YBa2Cu3O6.91 (orthorhombic) by measurement -> unit cell a = 3.82 Å, b = 3.88 Å, c = 11.69 Å
CoP3 (Im-3, skutterudite) by measurement -> unit cell a = 7.71 Å
K0.3Ti3S4 (P63/m) by measurement -> unit cell a = 9.51 Å, c = 3.41 Å
YCo0.55Ge2 (CeNiSi2 type) by measurement -> unit cell a = 4.11 Å, b = 16.12 Å, c = 4.03 Å
PbBi6Te10 (trigonal) by measurement -> unit cell a = 4.41 Å, c = 102.54 Å
K5Nd(MoO4)4 by measurement -> unit cell a = 10.36 Å, b = 17.94 Å, c = 14.3 Å
Pa (I4/mmm, Pa type) by measurement -> unit cell a = 3.93 Å, c = 3.24 Å
Ag0.7Rh0.3 (Fm-3m, film, fcc, metastable, ion-beam mixed multilayers) by measurement -> unit cell a = 4.05 Å
Na12Mg7(SO4)13(H2O)15 (R-3, löweite) by measurement -> unit cell a = 18.87 Å, c = 13.43 Å
Ti3Ga (P63/mmc, Ni3Sn type) by measurement -> unit cell a = 5.75 Å
Nb3Al (Pm-3n, A15) by measurement -> unit cell a = 5.19 Å
CaPd2P2 (I4/mmm, powder, ThCr2Si2 type) by measurement -> unit cell a = 4.14 Å
Ba3Er4O9 by measurement -> unit cell a = 6.08 Å, c = 25.06 Å
Li2Mn2O4 (I41/amd, tetragonal) by measurement -> unit cell a = 5.65 Å, c = 9.2 Å
AgFe3(SO4)2(OH)6 (argentojarosite, synthetic) by measurement -> unit cell a = 7.35 Å
Ca3SiO5 (R3m, R, stabilized with Sr) by measurement -> unit cell a = 7.06 Å, c = 24.97 Å